Zn0.99Ti0.01O (P63mc, powder, wurtzite) by measurement -> unit cell c = 5.2 Å
Mg5Gd (β, fcc, equilibrium precipitate in aged Mg-Gd alloy) by measurement -> unit cell a = 22.16 Å